The band gap of PtSc is 0 eV, as it is metallic.

Platinum diarsenide (PtAs₂) is a semiconductor. Its band gap is 0.5 eV.

PtZr has no band gap: it is a metal.

Yttrium platinum borocarbide (YPt₂B₂C) has a band gap of 0 eV. It is a metal.